Reported measurements

Task: give the experimental result for (NH4)2FeF5 (β, average value, for Fe, 77 K).
Answer: quadrupole splitting 1.167 mm/s

Q: What quadrupole splitting has been measured for Ca2.8Fe0.7Al1.3Si3O12 (Ia-3d, garnet, eightfold Fe2+, for Fe, 298 K)?
A: 3.49 mm/s.

Task: give the experimental result for Fe(OH)2 (for Fe, 195 K).
Answer: quadrupole splitting 3.06 mm/s

Q: What quadrupole splitting has been measured for FePO4 (Cmcm, powder, ε, orthorhombic CrVO4 type, for Fe, 63 K)?
A: 1.81 mm/s.

Q: What quadrupole splitting has been measured for TbCo2Fe2B (6i site, for Fe, 85 K)?
A: 0.9 mm/s.

Q: What quadrupole splitting has been measured for Li1.10FeS2 (iron site 3, 45% intensity, for Fe)?
A: 0.35 mm/s.

Task: give the experimental result for Fe9O3(Si6O17)(OH)5 (P21/c, deerite, Fe2+, outer doublet; natural sample, minor Mg, Al, for Fe, 335 K).
Answer: quadrupole splitting 2.78 mm/s

Q: What quadrupole splitting has been measured for Li0.5FePS3 (Fe(A) site, as in host, for Fe, 298 K)?
A: 1.55 mm/s.